According to lab measurements, BaAg2SnSe4 has a transverse speed of sound of 1444 m/s.

In the laboratory, SiO2 (quartz, Y-cut, shear mode, along Y axis) shows a transverse speed of sound of 3850 m/s.